Values from experiment

By experiment, one obtains for Y3Fe5O12 (polycrystal, 298 K) a saturation magnetisation of 0.175 T. Measurements on Co79.7P20.3 (amorphous, electrodeposited, low-temperature limit) yield a saturation magnetisation of 1.13 T. Measurements on SrFe12O19 yield a saturation magnetisation of 0.515 T. Measurements on Fe84P15Co1 (film, electrodeposited film) yield a saturation magnetisation of 1.6 T. Measurements on Y3Fe4.35Sc0.65O12 (garnet, 300 K) yield a saturation magnetisation of 0.15 T. Measurements on Ni50.0Mn29.0Ga21.0 (martensite) yield a saturation magnetisation of 0.547 T. Measurements on Fe3Sn (300 K) yield a saturation magnetisation of 1.48 T. Measurements on Mg0.270Mn0.870Fe1.833O4 (ceramic, 13% porosity, 77 K) yield a saturation magnetisation of 0.48 T. Measurements on Fe4.7Co70.3Si15B10 (amorphous, annealed, saturation flux density, 300 K) yield a saturation magnetisation of 0.71 T. Measurements on Ni0.70Co0.30 (298 K) yield a saturation magnetisation of 0.993 T. By experiment, one obtains for Y3AlFe4O12 (garnet) a saturation magnetisation of 0.05 T. Measurements on MgFe2O4 (Fd-3m, ceramic, spinel, slowly cooled (annealed), extrapolated to 0 K, 0 K) yield a saturation magnetisation of 0.1755 T. Measurements on Fe (300 K) yield a saturation magnetisation of 2.145 T. Measurements on Mn4N (film, antiperovskite, epitaxial on MgO(001), out-of-plane field, 298 K) yield a saturation magnetisation of 0.15 T. By experiment, one obtains for Fe (Im-3m, film, bcc, sputtered, typical value) a saturation magnetisation of 2.011 T. By experiment, one obtains for MnFe2O4 (spinel, 298 K) a saturation magnetisation of 0.515 T. By experiment, one obtains for Y2Fe17 a saturation magnetisation of 0.603 T. Measurements on Fe0.229Ni0.771 yield a saturation magnetisation of 1.08 T. By experiment, one obtains for Mn0.1Mg0.9Fe2O4 (Fd-3m, spinel) a saturation magnetisation of 0.25 T. Measurements on BaFe12O19 (P63/mmc, film, M-type hexaferrite (magnetoplumbite), approximate, RF diode sputtered film) yield a saturation magnetisation of 0.352 T. By experiment, one obtains for Fe2O3 (γ (maghemite), saturation) a saturation magnetisation of 0.52 T. Measurements on (Gd0.2Co0.8)0.84Mo0.16 (amorphous, film, sputtered) yield a saturation magnetisation of 0.0478 T. By experiment, one obtains for Eu1.0Tm2.0Ga0.4Fe4.6O12 (film, garnet) a saturation magnetisation of 0.09 T. By experiment, one obtains for Ni (extrapolated to 0 K, 0 K) a saturation magnetisation of 0.63 T.